Measured properties

CdTe | measured | exciton binding energy 10.4 meV
GaP (indirect exciton, 1.5 K) | measured | exciton binding energy 24 meV
ZnS (F-43m, zincblende) | measured | exciton binding energy 40 meV
GaN (P63mc, wurtzite) | measured | exciton binding energy 23.5 meV
CsSnI3 (B-γ (black orthorhombic), approximate, 298 K) | measured | exciton binding energy 18 meV
GaSb (ground-state exciton effective Rydberg) | measured | exciton binding energy 1.8 meV
CuAlS2 (Γ4 exciton series, E parallel to c, 10 K) | measured | exciton binding energy 32 meV
CuCl | measured | exciton binding energy 213 meV
GaN (bulk) | measured | exciton binding energy 27 meV
CdS (point group C6v) | measured | exciton binding energy 28 meV
InP | measured | exciton binding energy 5 meV
GaSe (Wannier-Mott exciton, from excited states up to n=4) | measured | exciton binding energy 20.5 meV
GaAs (F-43m, zincblende, exciton Rydberg) | measured | exciton binding energy 4.6 meV
ZnO | measured | exciton binding energy 59 meV
ZnS (P63mc, wurtzite) | measured | exciton binding energy 40 meV
CdTe (F-43m, zincblende) | measured | exciton binding energy 11 meV
KI (Frenkel exciton) | measured | exciton binding energy 400 meV
GaN (A exciton, bulk) | measured | exciton binding energy 22 meV
ZnTe (F-43m, zincblende) | measured | exciton binding energy 13 meV
ZnS (F-43m, zincblende, exciton Rydberg) | measured | exciton binding energy 38 meV
LiH0.975F0.025 (from 1s-2s spacing, hydrogen-like formula; low temperature) | measured | exciton binding energy 75 meV
InSb | measured | exciton binding energy 0.5 meV
CdS (bulk) | measured | exciton binding energy 27 meV
CdTe (bulk, typical value) | measured | exciton binding energy 10 meV
Ga0.472In0.528As (film, undoped LPE layer, 77 K) | measured | exciton binding energy 2 meV
SiC (F-43m, 3C) | measured | exciton binding energy 27 meV